Reported measurements

## SiO2 (amorphous, vitreous silica)
Experimental results
transverse speed of sound: 3750 m/s

## Au (from measured elastic properties)
Experimental results
transverse speed of sound: 1200 m/s

## Pb(Mg0.3333Nb0.6667)0.7Ti0.3O3 (after DC poling, along plate thickness, polarised along plate width)
Experimental results
transverse speed of sound: 2900 m/s

## Zn4Si2O7(OH)2(H2O) (hemimorphite, single observed shear mode, near b-c plane; along = direction cosines, along [0.012,-0.865,0.501], 298 K)
Experimental results
transverse speed of sound: 3000 m/s

## K0.8Na0.2NbO3 (poled along [001]C, along [001], 298 K)
Experimental results
transverse speed of sound: 4210 m/s

## GaAs (polarised along [001], along [110])
Experimental results
transverse speed of sound: 3350 m/s

## SiO2 (quartz, shear horizontal, ST-cut, Z' propagating, along Z' in ST-cut plate)
Experimental results
transverse speed of sound: 5050 m/s

## Bi0.96Pb0.04CuSe0.975Te0.025O (polycrystal, sample density 8.51 g/cm3, 300 K)
Experimental results
transverse speed of sound: 1880 m/s